In the laboratory, GaN (P63mc, wurtzite, donor, N site, for Mg) shows a defect level below the conduction band of 0.6 eV.
According to lab measurements, Si (acceptor, for boron interstitial-oxygen interstitial complex (BiOi)) has a defect level below the conduction band of 0.26 eV.
In the laboratory, GaAs (deep donor, approximate value, for As antisite (EL2)) shows a defect level below the conduction band of 0.75 eV.
In the laboratory, Si (acceptor, substitutional Pt, for Pt) shows a defect level below the conduction band of 0.23 eV.
In the laboratory, Si (double donor, +/++, unresolved thermal donor species, for oxygen-related thermal donor) shows a defect level below the conduction band of 0.15 eV.
In the laboratory, Ge (shallow donor, ground state, for Bi) shows a defect level below the conduction band of 0.0125 eV.
According to lab measurements, Si (donor, neutral substitutional Se (B-center), for Se) has a defect level below the conduction band of 0.3 eV.
According to lab measurements, Si (donor, singly ionized pair (+/2+), for S pair) has a defect level below the conduction band of 0.37 eV.